Measured properties

Researchers measured Mg2SiO4 (polycrystal, wadsleyite (β), adiabatic, anhydrous, 300 K) and found that its bulk modulus is 170.3 GPa.
When Mg0.91Fe0.09SiO3 (Pnma, bridgmanite, Birch-Murnaghan fit, K0' = 4) is measured, the bulk modulus is 259 GPa.
When NiF2 is measured, the bulk modulus is 119 GPa.
When BeO (ceramic, sample density 2.84 g/cm3, not fully dense) is measured, the bulk modulus is 185 GPa.
Researchers measured CsFe(SO4)2(H2O)12 (alum, from single-crystal elastic constants, 298 K) and found that its bulk modulus is 20 GPa.
Researchers measured MgH2 (AuSn2 type) and found that its bulk modulus is 49.8 GPa.
Researchers measured SiO2 (amorphous, fused quartz, 298 K) and found that its bulk modulus is 37 GPa.
When Ag (isothermal, 240 K) is measured, the bulk modulus is 101.7 GPa.